Researchers measured Na2Co(SO4)2(H2O)4 (cobalt blödite) and found that its unit cell is a = 11.08 Å, c = 5.53 Å.